| composition | elastic constant C44 [GPa], measured |
|---|---|
| GaAs | 59 |
| GaAs (cubic) | 59.2 |
| Ti0.7Nb0.3 (Im-3m, β (bcc)) | 33.2 |
| Li (cubic, 298 K) | 8.78 |
| AgCl (Fm-3m, NaCl type, adiabatic, 300 K) | 6.24 |
| Ni2MnGa (Fm-3m, L2_1) | 102 |
| CsMnBr3 (P63/mmc, 298 K) | 2.9 |
| HfV2 (Fd-3m, Laves C15, 200 K) | 17 |
| RbI (300 K) | 2.9 |
| HfN (Fm-3m, rock salt) | 150 |
| Ag (Fm-3m, A1, adiabatic, 298 K) | 46.1 |
| BaMgF4 (293 K) | 32.1 |
| Ni (adiabatic, 293 K) | 123.8 |
| W (300 K) | 156 |
| BaTiO3 (amorphous, film, quasi-amorphous polar film under compressive stress) | 41 |
| Na (Im-3m, bcc, 210 K) | 4.91 |
| LiF (573 K) | 57.7 |
| NaF (Fm-3m, NaCl structure, adiabatic, 298 K) | 28.1 |
| BaF2 (cubic, adiabatic, 298 K) | 25 |
| FeS2 (pyrite, 298 K) | 105.2 |
| Ti0.9064Cr0.0936 (β, brine quenched, 298 K) | 42.7 |
| H2O (ice, 257 K) | 3.2 |
| NaMgF3 (perovskite, 298 K) | 47 |
| GaN (wurtzite) | 105 |
| Y3Fe2(FeO4)3 (garnet, 298 K) | 76.6 |
| MgO (80 K) | 156.73 |
| KNbO3 (constant electric field, 298 K) | 75 |
| KCl (adiabatic, 4 K) | 6.6 |
| KMg3AlSi3O10(OH)2 (phlogopite, natural crystal, monoclinic treated as hexagonal, 298 K) | 6.5 |
| Au (fcc) | 42 |
| Ni (bulk value) | 126 |
| Al (500 K) | 25.32 |